Experimental results

## Mg (hcp, 293 K)
Measured results
density: 1.7 g/cm³

## Pd (cubic close-packed)
Measured results
density: 12 g/cm³